| compound | heat of fusion [kJ/mol], measured |
|---|---|
| CaF2 | 29.71 |